Values from experiment

W (at 248 nm, mainly polished surfaces, 298 K) by measurement -> reflectance 51 %
CaCO3 (at 33000 nm, calcite, along c) by measurement -> reflectance 50.4 %
Ta (at 10600 nm, listed for 9-11 um band) by measurement -> reflectance 94 %
PtAs2 (Pa-3, at 580 nm, sperrylite) by measurement -> reflectance 55.2 %
Bi4TeS2 (R-3m, at 400 nm, joséite, R1, lower of two polarisations, natural mineral) by measurement -> reflectance 57.2 %
Cu6PbO8 (murdochite, visible light) by measurement -> reflectance 17 %
MnS (Fm-3m, at 700 nm, alabandite) by measurement -> reflectance 21.1 %
Cu (at 10000 nm, polished surface, near-normal incidence) by measurement -> reflectance 98.4 %
K (at 413 nm) by measurement -> reflectance 90.5 %
Os (at 600 nm, electropolished) by measurement -> reflectance 53.2 %
Rh0.57Pt0.43 (Fm-3m, at 589 nm, natural grain, polished section) by measurement -> reflectance 73.3 %
Cr (at 1000 nm, bcc) by measurement -> reflectance 63 %
Cu2Se (at 700 nm, berzelianite, cubic, natural mineral) by measurement -> reflectance 16.2 %
Al2SiO4F2 (at 22000 nm, topaz, natural crystal, along a) by measurement -> reflectance 57.2 %
Sb (R-3m, at 640 nm, antimony, rhombohedral, R1, lower of two polarisations) by measurement -> reflectance 68.3 %
Fe3O4 (Fd-3m, magnetite, green light, polished section) by measurement -> reflectance 21 %
PbCl2 (at 83000 nm, residual-ray band) by measurement -> reflectance 61.8 %
Cu9S5 (at 700 nm, digenite) by measurement -> reflectance 17.2 %
Ge (amorphous, at 1060 nm, mainly polished surfaces, 298 K) by measurement -> reflectance 42 %
Ag2S (P21/c, at 1000 nm, acanthite, in air, unpolarised, mean over natural polished samples) by measurement -> reflectance 25 %
FeS2 (Pa-3, at 546 nm, pyrite) by measurement -> reflectance 53.6 %
Cu (at 600 nm, electrolytically polished or vacuum-deposited surface, 298 K) by measurement -> reflectance 80 %
Fe0.5Mn0.5WO4 (P2/c, wolframite) by measurement -> reflectance 16 %
Cu (at 500 nm) by measurement -> reflectance 54.8 %
Au (film, at 400 nm, freshly evaporated mirror coating, 293 K) by measurement -> reflectance 36 %
Ag (at 10600 nm) by measurement -> reflectance 98 %
Al (at 10600 nm, polished surface, typical value) by measurement -> reflectance 98 %
Pt (at 2000 nm, electrolytic, polished) by measurement -> reflectance 80.6 %
AgAsS2 (R-3, at 640 nm, trechmannite, R2, lower of two polarised reflectances) by measurement -> reflectance 20.6 %
MnO2 (P42/mnm, at 1000 nm, pyrolusite, unpolarised light, mean over natural mineral samples) by measurement -> reflectance 27.2 %
Sn (at 589 nm) by measurement -> reflectance 82.5 %
Ag (film, at 450 nm, chemically deposited, fresh thick layer) by measurement -> reflectance 91 %